Laboratory data

composition & method & unit cell \\
\hline
Zn3In2S6 (hexagonal) & experiment & c = 18.5 Å \\
TlSb5S8 (parapierrotite) & experiment & a = 8.02 Å, b = 19.35 Å, c = 9.03 Å \\
Cu2BaSnS4 & experiment & a = 6.366 Å, c = 15.829 Å \\
KCaAl3Si3O12(H2O)5 (willhendersonite, triclinic cell, Mayen sample) & experiment & c = 9.52 Å \\
BaMg2Fe16O27 (P63/mmc, W-type hexagonal ferrite) & experiment & a = 5.906 Å, c = 32.915 Å \\
Fe3C (Fe3C type) & experiment & a = 4.524 Å, b = 5.089 Å, c = 6.735 Å \\
K6(UO2)B16O24(OH)8(H2O)12 & experiment & a = 12.024 Å, b = 26.45 Å, c = 12.543 Å \\
CuBi2O4 (P4/ncc, powder, kusachiite) & experiment & a = 8.567 Å, c = 5.791 Å \\
Au3Hg (hP2) & experiment & a = 2.92 Å \\
Mn2Ti (hP12) & experiment & a = 4.82 Å \\
Na7Zr6F31 (R-3, hexagonal) & experiment & a = 13.807 Å, c = 9.429 Å \\
KMn0.5Zn0.5F3 (powder, cubic perovskite) & experiment & a = 4.11 Å \\
Ca2(In0.5Fe0.5)(PO4)(HPO4)2(H2O) & experiment & a = 7.548 Å, b = 15.67 Å, c = 9.241 Å \\
MoO3 (orthorhombic) & experiment & b = 13.8 Å, c = 3.7 Å \\
Fe2.58Ti0.42O4 (Fd-3m, inverse spinel) & experiment & a = 8.46 Å \\
MgB2 (polycrystal, from 99.99% amorphous boron) & experiment & a = 3.082 Å, c = 3.525 Å \\
TiO2 (brookite, 298 K) & experiment & a = 9.174 Å, b = 5.439 Å, c = 5.163 Å \\
TmIr3B2 (ErIr3B2 type) & experiment & a = 5.404 Å, b = 9.371 Å, c = 3.097 Å \\
Ca2SiO4 (powder, α'L, 1333 K) & experiment & a = 20.527 Å, b = 9.496 Å, c = 5.59 Å \\
BiFeO3 (R3c, rhombohedrally distorted perovskite R3c) & experiment & a = 5.58 Å, c = 13.9 Å \\
PuNi5 (P6/mmm, CaZn5 type, Pu-rich) & experiment & a = 4.872 Å, c = 3.98 Å \\
CdSiAs2 (I-42d, chalcopyrite, 298 K) & experiment & a = 5.885 Å, c = 10.881 Å \\
ThFe3 (hexagonal, hexagonal symmetry probable) & experiment & a = 5.22 Å, c = 24.96 Å \\
(SnSe)4.6VSe2 (film) & experiment & c = 29.3 Å \\
LaPdMg (P-62m, ZrNiAl type) & experiment & a = 7.718 Å \\
Gd2SiO5 (monoclinic P21/c) & experiment & a = 9.132 Å, b = 7.063 Å, c = 6.749 Å \\
MnSb (P63/mmc, NiAs type, composition may deviate from nominal) & experiment & a = 4.12 Å, c = 5.78 Å \\
RbBr & experiment & a = 6.868 Å \\
BaZrO3 (Pm-3m, perovskite) & experiment & a = 4.18 Å \\
Mo2C (B8_1) & experiment & a = 2.995 Å \\
GeSe0.35Te0.65 (cubic, 827 K) & experiment & a = 5.92 Å \\
Cs4(UO2)5O7 & experiment & a = 18.776 Å, b = 7.07 Å, c = 14.958 Å \\